{"formula": "CoF3 (at 589 nm, in the basal plane)", "source": "experimental", "refractive index": 1.703}
{"formula": "BaFe2Al2(PO4)3(OH)3 (P-1, at 589 nm, kulanite, middle principal value)", "source": "experimental", "refractive index": 1.705}
{"formula": "LiNbO3 (at 4300 nm, in the basal plane)", "source": "experimental", "refractive index": 2.116}
{"formula": "BaSO4 (at 589 nm, barytes, middle principal value)", "source": "experimental", "refractive index": 1.638}
{"formula": "Na6Mo7O24(H2O)22 (at 589 nm, middle principal value, 298 K)", "source": "experimental", "refractive index": 1.627}
{"formula": "Rb2Co(SO4)2(H2O)6 (at 718 nm, least principal value)", "source": "experimental", "refractive index": 1.4821}
{"formula": "CsI (at 1200 nm, 293 K)", "source": "experimental", "refractive index": 1.753}
{"formula": "Pb3(PO4)2 (at 486 nm, along c)", "source": "experimental", "refractive index": 1.9618}
{"formula": "Fe2(SO4)3(H2O)9 (at 589 nm, coquimbite, along c)", "source": "experimental", "refractive index": 1.572}
{"formula": "K2Pt(NO2)2Cl4 (isomer with NO2 trans to NO2, least principal value)", "source": "experimental", "refractive index": 1.72}
{"formula": "CaSO4 (at 589 nm, anhydrite II, middle principal value)", "source": "experimental", "refractive index": 1.576}
{"formula": "FeO(OH) (Cmc21, at 589 nm, lepidocrocite, γ, middle principal value)", "source": "experimental", "refractive index": 2.2}